Experimental results

| composition | elastic constant C23 [GPa], experimental |
|---|---|
| Mg0.8Fe0.2SiO3 (orthorhombic (bronzite)) | 46 |
| LiGaO2 (orthorhombic, point group mm2) | 31 |
| Al5SiO9.5 (mullite, 298 K) | 142.3 |
| Mg2SiO4 (wadsleyite (β), 298 K) | 105 |
| Ga (orthorhombic, adiabatic, 273 K) | 42 |
| Mg2SiO4 (forsterite) | 72.8 |
| Ba2NaNb5O15 (orthorhombic) | 52 |
| SmAlO3 (orthorhombic perovskite, orthorhombic axes, Pbnm setting) | 103 |
| (NH4)2SO4 | 17.3 |
| NaMgF3 (perovskite (orthorhombic), 298 K) | 43.1 |
| NaNH4SeO4(H2O)2 (orthorhombic, 293 K) | 10.1 |
| SrCO3 (strontianite (aragonite type), 298 K) | 41 |